Values from experiment

composition	bond length (lab-measured) [Å]
(Na2O)1.29(Al2O3)11 (P63/mmc, beta alumina, mean, octahedral Al(1) site, for Al-O)	1.92
Zr70Pd30 (amorphous, for Zr-Pd)	2.8